Laboratory data

When V2S3 (monoclinic) is measured, the density is 4.7 g/cm³.

When Mo2C (hexagonal (L'3), X-ray density) is measured, the density is 9.2 g/cm³.

Researchers measured VBr3 and found that its density is 4.44 g/cm³.

When TiO2 (Pbca, brookite, given as relative density) is measured, the density is 4.17 g/cm³.

Researchers measured Cs2Ga6Ge3Te14 (trigonal, calculated from lattice parameters) and found that its density is 5.309 g/cm³.

Researchers measured CrB (δ, orthorhombic, theoretical density) and found that its density is 6.1 g/cm³.

When Si (crystalline) is measured, the density is 2.33 g/cm³.

Researchers measured KI (Tl-activated, about 0.1 mol%) and found that its density is 3.2 g/cm³.